Values from experiment

composition & method & electron mobility [cm²/(V s)] \\
\hline
TiO2 (1200 K) & experiment & 0.17 \\
PbSe (Fm-3m, rock salt) & experiment & 900 \\
SnSe2 (P-3m1, trigonal, 77 K) & experiment & 66 \\
GaSb (peak value, 77 K) & experiment & 12700 \\
PbSe (rock salt, 300 K) & experiment & 1400 \\
GaAs (4.8e+07 carriers per cm³, undoped semi-insulating LEC, Hall) & experiment & 6866 \\
ZnO (film, 6.7e+16 carriers per cm³, n-type, epitaxial, grown O-rich, Hall, 298 K) & experiment & 194 \\
CdS0.41Te0.59 (film, 3.2e+15 carriers per cm³, n-type, co-sputtered film, Hall) & experiment & 25.2 \\
GaAs (film, 3.7e+14 carriers per cm³, n-type epilayer, MOVPE, 77 K) & experiment & 139000 \\
CdS (P63mc, wurtzite) & experiment & 400 \\
GaP (1e+18 carriers per cm³, n-type, S-doped, Hall, 300 K) & experiment & 63 \\
Pb0.77Sn0.23Se (Fm-3m, 3.4e+19 carriers per cm³, rock-salt, n-type, Sb-doped, Hall, 298 K) & experiment & 236 \\
InAs (peak value, 77 K) & experiment & 170000 \\
InAs (film, 3e+16 carriers per cm³, n-type, MBE-grown on GaAs, highest reported, 300 K) & experiment & 22000 \\
InGaZnO4 (amorphous, film, film deposited at room temperature, 298 K) & experiment & 10 \\
In2O3 (film, 2.7e+19 carriers per cm³, undoped, ALD at 200-250 C) & experiment & 84 \\
CdIn2O4 (film, 4e+20 carriers per cm³, degenerate n-type) & experiment & 57 \\
In0.53Ga0.47As (1e+17 carriers per cm³, 300 K) & experiment & 7500 \\
Ge (typical values, 300 K) & experiment & 3600 \\
SnO2 (approximate, 298 K) & experiment & 160 \\
GaN (n-type, 200 um freestanding HVPE layer, Hall, 273 K) & experiment & 1425 \\
CdGa2Se4 & experiment & 17 \\
GaAs (film, 5.3e+14 carriers per cm³, n-type, lightly Si-doped, MOVPE with N2 carrier gas, Hall, 300 K) & experiment & 7530 \\
TiO2 (I41/amd, anatase, n-type, Hall, 300 K) & experiment & 30 \\
GaAs (1.6e+16 carriers per cm³, n-type, undoped, Bridgman-grown, Hall, 300 K) & experiment & 6100 \\
GaAs (electrons in the Gamma valley, low field, approximate) & experiment & 8000 \\
ZnO (film, 6.9e+21 carriers per cm³, heavily Ga-doped, RF sputtered on SiO2/Si, 298 K) & experiment & 0.62 \\
Si (3.3e+15 carriers per cm³, n-type, 1.15 ohm cm, from Drude damping rate and known effective mass) & experiment & 1680 \\
Ag2Te (P2/c, β, monoclinic, 300 K) & experiment & 10000 \\
SrTiO3 (perovskite, 1200 K) & experiment & 0.2 \\
Cd0.85Mn0.15Te (film, In-doped MBE film, approximate value and composition, Hall, 298 K) & experiment & 350 \\
GaAs (film, 2e+15 carriers per cm³, MBE, low carbon content, 300 K) & experiment & 7500 \\